Experimental results

Si (line source at 67.5 deg) | lab-measured | elastic constant C44 83.9 GPa
RbBr (Fm-3m, rocksalt) | lab-measured | elastic constant C44 3.83 GPa
Mg (P63/mmc, hcp, 298 K) | lab-measured | elastic constant C44 16 GPa
Bi12SiO20 (cubic, 298 K) | lab-measured | elastic constant C44 24.7 GPa
FeO (cubic, zero-pressure intercept of linear fit below 4.7 GPa) | lab-measured | elastic constant C44 45.9 GPa
Ta0.977Re0.023 (Im-3m, bcc, 300 K) | lab-measured | elastic constant C44 83.9 GPa
Mg2SiO4 (wadsleyite, adiabatic, 298 K) | lab-measured | elastic constant C44 112 GPa
InP (F-43m, cubic ZnS structure) | lab-measured | elastic constant C44 46 GPa
Pd (220 K) | lab-measured | elastic constant C44 70.77 GPa
MgSiO3 (ilmenite) | lab-measured | elastic constant C44 106 GPa
Gd (300 K) | lab-measured | elastic constant C44 20.77 GPa
Re (78 K) | lab-measured | elastic constant C44 168.4 GPa
V (293 K) | lab-measured | elastic constant C44 42.5 GPa
Al2SiO4F2 (topaz, 298 K) | lab-measured | elastic constant C44 108 GPa
NaCl (Fm-3m, rocksalt, adiabatic, 270 K) | lab-measured | elastic constant C44 12.78 GPa
KMnF3 (perovskite, 293 K) | lab-measured | elastic constant C44 27.27 GPa